Values from experiment

formula	piezoelectric coefficient d32 (measured) [pC/N]
Ba2NaNb5O15 (296 K)	-6
Bi2WO6 (mono-domain, Z = a (polar), Y = c, 298 K)	-4.4
SrB4O7 (converse effect, printed in pm/V, 295 K)	1.61
Pb(Mg0.24Nb0.48Ti0.28)O3 (perovskite, [001]-poled, polydomain, 4mm macroscopic symmetry, 298 K)	-569